Task: give the experimental result for (NH4)2Mg2(SO4)3 (P213, efremovite).
Answer: unit cell a = 9.99 Å

Task: give the experimental result for HoNiO3 (orthorhombic, Pbnm setting).
Answer: unit cell a = 5.181 Å, b = 5.51 Å, c = 7.425 Å

Task: give the experimental result for HfB2 (P6/mmm, AlB2 type).
Answer: unit cell a = 3.142 Å, c = 3.476 Å

Q: What unit cell has been measured for Pb9Sb10S23ClO0.5 (pillaite)?
A: a = 49.49 Å.

Q: What unit cell has been measured for AuZn (Pm-3m, CsCl type (B2))?
A: a = 3.152 Å.

Q: What unit cell has been measured for Mg2Al3 (Fd-3m, β)?
A: a = 28.239 Å.

Q: What unit cell has been measured for SrFeO3 (perovskite)?
A: a = 3.869 Å.

Q: What unit cell has been measured for Pb0.92Mn0.08Te (Fm-3m, NaCl type)?
A: a = 6.417 Å.

Q: What unit cell has been measured for CoSb (P63/mmc, NiAs type)?
A: a = 3.9 Å, c = 5.172 Å.

Q: What unit cell has been measured for Be21Co5?
A: a = 7.68 Å.

Task: give the experimental result for BaMnO4 (Pbnm setting).
Answer: unit cell a = 7.336 Å, b = 9.11 Å, c = 5.498 Å

Task: give the experimental result for SrHfO3 (perovskite).
Answer: unit cell a = 4.069 Å

Q: What unit cell has been measured for Al2Si2O5(OH)4 (dickite, monoclinic cell)?
A: a = 5.15 Å, b = 8.95 Å, c = 14.42 Å.

Q: What unit cell has been measured for Ag5Te3 (P6/mmm, stützite)?
A: a = 13.38 Å, c = 8.45 Å.

Q: What unit cell has been measured for KFeSi3O8 (Fe-microcline, 298 K)?
A: a = 8.68 Å, b = 13.1 Å, c = 7.34 Å.

Task: give the experimental result for YPO4 (I41/amd, xenotime).
Answer: unit cell a = 6.895 Å, c = 6.028 Å